Ni2B has a forbidden gap of 0 eV. It is a metal.

BaNi2P2 is metallic, so its forbidden gap is 0 eV.